According to lab measurements, Al2O3 (ceramic, 298 K) has a thermal conductivity of 24 W/(m K). In the laboratory, B (polycrystal, 400 K) shows a thermal conductivity of 19 W/(m K). In the laboratory, B4C (ceramic, 10B-enriched (0.25% 11B), 96% dense, 350 K) shows a thermal conductivity of 20 W/(m K). According to lab measurements, C (P63/mmc, graphite, in the basal plane) has a thermal conductivity of 2000 W/(m K).